Experimental results

## Ge (approximate, rounded value)
Measured results
Debye temperature: 360 K

## Ag (calculated from measured elastic constants, elastic)
Measured results
Debye temperature: 216 K

## Y3Al5O12
Measured results
Debye temperature: 754 K

## Mg (low-temperature limit, calorimetric)
Measured results
Debye temperature: 400 K